Measured properties

## Cu (for Fe, 733 to 1343 K)
Lab-measured results
activation energy of diffusion: 218 kJ/mol

## Nb (for V, 1273 to 1673 K)
Lab-measured results
activation energy of diffusion: 368 kJ/mol

## Th (β, 25-220 ppm O, for O, 1713 to 1973 K)
Lab-measured results
activation energy of diffusion: 46.1 kJ/mol

## Ti (β, technical titanium in air, for O)
Lab-measured results
activation energy of diffusion: 138.16 kJ/mol

## Fe (γ, for Pd, 1373 to 1523 K)
Lab-measured results
activation energy of diffusion: 279 kJ/mol

## U0.39Zr0.61 (polycrystal, for Zr, 1173 to 1338 K)
Lab-measured results
activation energy of diffusion: 146.5 kJ/mol

## Ti (interstitial H, anelastic relaxation peak, 0.15% H, for H, 273 K)
Lab-measured results
activation energy of diffusion: 62.8 kJ/mol

## SiO2 (β-quartz, diffusion of water, for H2O)
Lab-measured results
activation energy of diffusion: 123 kJ/mol

## SiO2 (amorphous, vitreous silica, for He, 573 to 1307 K)
Lab-measured results
activation energy of diffusion: 27.7 kJ/mol

## MgO (for O, 1293 to 1723 K)
Lab-measured results
activation energy of diffusion: 233.6 kJ/mol

## YBa2Cu3O7 (film, chemical diffusion, approximate value, for Ca, along c, 973 to 1143 K)
Lab-measured results
activation energy of diffusion: 113 kJ/mol

## Fe0.82Cr0.18 (for Fe, 1173 to 1673 K)
Lab-measured results
activation energy of diffusion: 233.6 kJ/mol

## Cu (Fm-3m, fcc, for Cu)
Lab-measured results
activation energy of diffusion: 200.3 kJ/mol

## UO2 (for H, 773 to 1273 K)
Lab-measured results
activation energy of diffusion: 59.87 kJ/mol

## BaO (for Ba, 1223 to 1373 K)
Lab-measured results
activation energy of diffusion: 271.23 kJ/mol

## Be0.33Cu0.67 (β, intrinsic diffusion, approximate composition, for Be)
Lab-measured results
activation energy of diffusion: 121.4 kJ/mol

## Cu (polycrystal, for Cu)
Lab-measured results
activation energy of diffusion: 201.8 kJ/mol

## Au0.95Al0.05 (polycrystal, for Al, 550 to 1150 K)
Lab-measured results
activation energy of diffusion: 106 kJ/mol

## Ag0.9053Al0.0947 (polycrystal, for Ag, 973 to 1123 K)
Lab-measured results
activation energy of diffusion: 179.6 kJ/mol

## Zr (α, for Ag, in the basal plane, 1063 to 1118 K)
Lab-measured results
activation energy of diffusion: 212.4 kJ/mol

## Ta (for H)
Lab-measured results
activation energy of diffusion: 15 kJ/mol

## Ti (β, chemical diffusion, 0-10 at% Mo, for Mo, 1173 to 1573 K)
Lab-measured results
activation energy of diffusion: 138.7 kJ/mol

## NaCl (intrinsic, self-diffusion, for Na)
Lab-measured results
activation energy of diffusion: 174 kJ/mol

## Al (self-diffusion via vacancies, approximate value, for Al)
Lab-measured results
activation energy of diffusion: 120 kJ/mol